Measurements on Gd2O3 (film, cubic, thin film) yield a static permittivity of 23.
Measurements on LiNbO3 (clamped, congruent, doped 2 mol% ZrO2, in the basal plane, 298 K) yield a static permittivity of 51.
Measurements on Na0.47Bi0.47Ba0.06TiO3 (film, approximate, 100 Hz-1 MHz, porous film grown at 650 C on Pt/TiO2/SiO2/Si, 298 K) yield a static permittivity of 1000.
By experiment, one obtains for PbZn0.3033Nb0.6067Ti0.09O3 (eps33, stress-free, along poling direction) a static permittivity of 3000.